Measured properties

| compound | heat capacity [J/(mol K)], experimental |
|---|---|
| Ag3AsS3 (proustite) | 167 |